| compound | formation enthalpy [kJ/mol], experimental |
|---|---|
| ZnO (298 K) | -348 |
| Na2CO3(H2O)7 (Pbca, 298 K) | -3202 |